Values from experiment

| compound | formation enthalpy [kJ/mol], lab-measured |
|---|---|
| NaClO4(H2O) (298 K) | -678 |
| GaBr3 (298 K) | -386.6 |
| Bi2S3 (298.15 K) | -143.03 |
| P2S3 (298 K) | -121.3 |
| NH4Al(SO4)2(H2O)12 (tschermigite, 298 K) | -5939 |
| CrS (α, 298 K) | -155.65 |
| CaTe (Fm-3m, B1, 298.15 K) | -263.6 |
| BaSiO3 (orthorhombic) | -1608 |
| In5S6 (298 K) | -774.4 |
| Ca3Fe2(SiO4)1.34(OH)6.64 (298 K) | -4994 |
| Fe2SiO4 (298.15 K) | -1479.4 |
| K2PdCl6 (Fm-3m, 298.15 K) | -1188 |
| NaReO4 (298 K) | -1057.1 |
| ZrO0.333 (298 K) | -194.69 |
| UO2BrOH(H2O)2 (298.15 K) | -1958.2 |
| Ca6Al2(SO4)3(OH)12(H2O)26 (298 K) | -17528 |